Laboratory data

| compound | unit cell, measured |
|---|---|
| Nb0.831Sn0.169 (Pm-3n, powder, A15, annealed at 700 C and quenched) | a = 5.28 Å |
| CoV1.2Al0.8O4 (Fd-3m, polycrystal, spinel) | a = 8.29 Å |
| Sr2Sm8(SiO4)6O2 (P63/m, apatite) | a = 9.51 Å, c = 7.02 Å |
| Sm0.5Ca0.5Mn0.95Cr0.05O3 (polycrystal, orthorhombic perovskite, Pnma, 298 K) | a = 5.43 Å, b = 7.58 Å, c = 5.38 Å |
| PrBa2Cu2.8Ga0.2O7 | a = 3.91 Å |
| AmTaTiO6 (CaTa2O6 type, orthorhombic) | a = 5.33 Å, b = 10.95 Å, c = 7.49 Å |
| Na2SiO3 (orthorhombic) | a = 10.43 Å, b = 6.02 Å, c = 4.81 Å |
| NaLa(SeO3)2 | a = 6.7 Å, b = 6.76 Å, c = 13.2 Å |
| Se (298 K) | a = 4.37 Å, c = 4.96 Å |
| Ni3Sn4 (Ni3Sn4 type) | b = 4.06 Å |
| ZnMn2Te4 (Fd-3m, spinel, sample contains ZnTe and unknown impurity) | a = 11 Å |
| BaNiO3 (hexagonal) | c = 4.83 Å |